Researchers measured LaS (Fm-3m, NaCl type) and found that its melting point is 2327 °C.
When FeSO4(H2O)7 is measured, the melting point is 64 °C.
Researchers measured S (orthorhombic) and found that its melting point is 112.8 °C.
When La2Pb4O7 (congruent) is measured, the melting point is 1220 °C.
Researchers measured Tl2S and found that its melting point is 433 °C.
When ZnGa2Te4 (incongruent) is measured, the melting point is 880 °C.
Researchers measured GaP (under 32 atm P vapour) and found that its melting point is 1470 °C.
When KMg3BSi3O10F2 (boron phlogopite (mica), approximate composition) is measured, the melting point is 1150 °C.